Reported measurements

[lab-measured] (V0.962Cr0.038)2O3 (R-3c, rhombohedral, shorter of two V-O distances, for V-O): bond length = 1.975 Å
[lab-measured] ZrO2 (monoclinic, bond IIa of ZrO7 polyhedron, for Zr-O): bond length = 2.189 Å
[lab-measured] Al2SiO5 (Pnnm, andalusite, mean over SiO4 tetrahedron, for Si-O): bond length = 1.631 Å
[lab-measured] MgTh(NO3)6(H2O)8 (P21/c, shortest of six distinct Th-O distances, for Th-O): bond length = 2.5 Å
[lab-measured] UPd2Si2 (I4/mmm, ThCr2Si2 type, for U-Pd): bond length = 3.241 Å
[lab-measured] TaN (Fm-3m, NaCl type, for Ta-N): bond length = 2.172 Å
[lab-measured] LiNbO3 (R3c, LiNbO3 type, for Nb-O): bond length = 1.876 Å
[lab-measured] Kr (Fm-3m, fcc, for Kr-Kr, 80 K): bond length = 4.045 Å